By experiment, one obtains for Si (first-order approximation, for P) a diffusion prefactor D0 of 3.85 cm²/s.

Measurements on Sn (for Zn, along c, 408 to 496 K) yield a diffusion prefactor D0 of 0.011 cm²/s.

Measurements on InSb (self-diffusion, shallow part of profile, for In) yield a diffusion prefactor D0 of 1.8e+13 cm²/s.

Measurements on Al (polycrystal, for Pr, 793 to 903 K) yield a diffusion prefactor D0 of 3.58e-07 cm²/s.

Measurements on Ag (for Ag) yield a diffusion prefactor D0 of 0.835 cm²/s.

Measurements on Zr (β, for H) yield a diffusion prefactor D0 of 0.0053 cm²/s.

Measurements on Al (polycrystal, for Al, 723 to 923 K) yield a diffusion prefactor D0 of 1.71 cm²/s.

Measurements on Fe2SiO4 (fayalite, for Mg, along c, 1398 to 1473 K) yield a diffusion prefactor D0 of 0.029 cm²/s.

Measurements on Si (negative-vacancy component, scales with n/ni, for As) yield a diffusion prefactor D0 of 12 cm²/s.

By experiment, one obtains for Ag (for Ni, 1021 to 1224 K) a diffusion prefactor D0 of 22 cm²/s.

Measurements on SiO2 (amorphous, for B) yield a diffusion prefactor D0 of 1.7e-05 cm²/s.

Measurements on Zn (for Zn, in the basal plane, 593 to 688 K) yield a diffusion prefactor D0 of 0.18 cm²/s.

Measurements on Si (amorphous, film, hydrogenated amorphous silicon (a-Si:H), for D) yield a diffusion prefactor D0 of 0.017 cm²/s.

Measurements on Fe0.92Zn0.08 (α, chemical diffusion, paramagnetic region, for Zn, 1072 to 1169 K) yield a diffusion prefactor D0 of 6.2 cm²/s.

Measurements on Cu0.785Ni0.215 (polycrystal, for Ni, 1133 to 1343 K) yield a diffusion prefactor D0 of 0.063 cm²/s.

By experiment, one obtains for Fe (δ (bcc), for Fe, 1701 to 1765 K) a diffusion prefactor D0 of 2.01 cm²/s.

By experiment, one obtains for Fe0.791Cr0.209 (for Fe, 973 to 1098 K) a diffusion prefactor D0 of 0.22 cm²/s.

Measurements on Cu (for Ir, 1183 to 1303 K) yield a diffusion prefactor D0 of 10.6 cm²/s.

Measurements on Co (polycrystal, from 1133 K up to Tc, for Mn) yield a diffusion prefactor D0 of 0.0315 cm²/s.

Measurements on Ti (dilute, for Nb, 1173 to 1523 K) yield a diffusion prefactor D0 of 0.0012 cm²/s.

Measurements on Nb (bcc, interstitial solute, for H) yield a diffusion prefactor D0 of 0.0005 cm²/s.

By experiment, one obtains for Fe (Im-3m, polycrystal, α, for C, 623 to 1123 K) a diffusion prefactor D0 of 0.0062 cm²/s.

By experiment, one obtains for Ni (for Al) a diffusion prefactor D0 of 1.87 cm²/s.

By experiment, one obtains for Ti (Im-3m, β, above about 1200 C, for Sn) a diffusion prefactor D0 of 9.5 cm²/s.

By experiment, one obtains for Ni (dilute tritium, for T) a diffusion prefactor D0 of 0.0043 cm²/s.

By experiment, one obtains for ZnSe (for Zn, 1033 to 1423 K) a diffusion prefactor D0 of 9.8 cm²/s.

Measurements on Fe0.979Cr0.021 (for Cr, 1073 to 1673 K) yield a diffusion prefactor D0 of 3.21 cm²/s.

By experiment, one obtains for Ag (dilute, for Cu, 983 to 1223 K) a diffusion prefactor D0 of 1.23 cm²/s.

By experiment, one obtains for Pu0.3Zr0.7 (εβ, intrinsic diffusion in a concentration gradient, for Zr, 973 to 1123 K) a diffusion prefactor D0 of 7.5 cm²/s.

Measurements on Mo0.29Pd0.71 (chemical interdiffusion, for Mo, 1273 to 1873 K) yield a diffusion prefactor D0 of 5e-05 cm²/s.

Measurements on Na4Al4Si8O24(H2O)11 (gmelinite, molecular water in zeolite pores, for H2O) yield a diffusion prefactor D0 of 0.02 cm²/s.

By experiment, one obtains for PbS (stoichiometric, for S, 773 to 1023 K) a diffusion prefactor D0 of 6.8e-05 cm²/s.